Laboratory data

As measured, CaCO3 (R-3c, at 455.5 nm, calcite, Cs alpha line, in the basal plane) is found to have a refractive index of 1.672.

Al2Si2O5(OH)4 (powder, kaolinite, china clay pigment, mean index) was studied experimentally, and its refractive index equals 1.56.

As measured, FeSiO3 (P21/c, at 589 nm, clinoferrosilite, greatest principal value) is found to have a refractive index of 1.792.

As measured, KI (Tl-doped) is found to have a refractive index of 1.71.

Mn (at 435.8 nm, in vacuum) was studied experimentally, and its refractive index equals 2.08.

As measured, Sr0.6Ba0.4Nb2O6 (at 633 nm, along c) is found to have a refractive index of 2.2953.

As measured, K2U6O19(H2O)11 (Pnnm, at 589 nm, compreignacite, greatest principal value) is found to have a refractive index of 1.802.

Al2O3 (R-3c, at 775 nm, sapphire) was studied experimentally, and its refractive index equals 1.761.

YVO4 (I41/amd, at 1064 nm, zircon, Nd-doped, in the basal plane) was studied experimentally, and its refractive index equals 1.958.

LiAlSi2O6 (at 589 nm, spodumene, natural gem-quality, greatest principal value) was studied experimentally, and its refractive index equals 1.675.

LiTaO3 (at 529.1 nm, in the basal plane) was studied experimentally, and its refractive index equals 2.2043.

As measured, Fe (at 484 nm, 298 K) is found to have a refractive index of 2.56.

As measured, Ca(VO3)2(H2O)4 (P-1, at 589 nm, rossite, greatest principal value) is found to have a refractive index of 1.842.

As measured, RbCl (at 589 nm, cubic, 298 K) is found to have a refractive index of 1.493.

As measured, Ca6Si2O7(OH)6 (at 589 nm, tricalcium silicate hydrate, greatest principal value) is found to have a refractive index of 1.597.

As measured, Mg2Al2(CO3)4(OH)2(H2O)15 (at 589 nm, indigirite, least principal value) is found to have a refractive index of 1.472.